Measured properties

composition	static permittivity (lab-measured)
BaTiO3 (tetragonal, unclamped, along c, 293 K)	135
BaMoO4 (ceramic, microwave frequency)	9.3
Al2O3 (ceramic, 99.5% Al2O3 ceramic, at 1 MHz)	10.6
CaSO4(H2O)2 (gypsum, along c)	10.3
LiGaO2 (orthorhombic, point group mm2, clamped (constant strain), along b)	6
Hg2Cl2 (293 K)	9.4
YCa4O(BO3)3 (along b, 298 K)	12
SiO2 (quartz, AT-cut plate normal, unclamped)	4.6